Measured properties

Q: What magnetic order has been measured for Ho (0 K)?
A: ferromagnetic.

Task: give the experimental result for Fe2O3 (R-3c, hematite, spins canted in c-plane above Morin transition near 260 K).
Answer: magnetic order antiferromagnetic